When InAs is measured, the electronic permittivity is 11.7. When NaCl (rock-salt, square of optical refractive index) is measured, the electronic permittivity is 2.25. When KZnF3 (Pm-3m, cubic perovskite) is measured, the electronic permittivity is 2.34. When WS2 (R3m, 3R, derived from reflectance at 0.83 um, liquid-nitrogen temperature, along c, 77 K) is measured, the electronic permittivity is 6.8. Researchers measured CuInTe2 (in the basal plane, 300 K) and found that its electronic permittivity is 9.6. Researchers measured KBr (4 K) and found that its electronic permittivity is 2.34. Researchers measured Pb0.7Sn0.3Te (Fm-3m, NaCl type, from magnetoplasma fit, p-type, 4.2 K) and found that its electronic permittivity is 39. When Ag2Te (α, monoclinic) is measured, the electronic permittivity is 16. Researchers measured KBr (mid-infrared, as embedding medium) and found that its electronic permittivity is 2.3. When ZnO is measured, the electronic permittivity is 3.73. When Al2O3 is measured, the electronic permittivity is 3.1. Researchers measured CaO (Fm-3m, rocksalt) and found that its electronic permittivity is 3.33. Researchers measured LaB6 (polycrystal, bound-electron part, from ε' versus squared wavelength) and found that its electronic permittivity is 12. When ZnTe (cubic, 300 K) is measured, the electronic permittivity is 7.3. When PbSe (Fm-3m, cubic) is measured, the electronic permittivity is 24. When C (Fd-3m, diamond) is measured, the electronic permittivity is 5.66.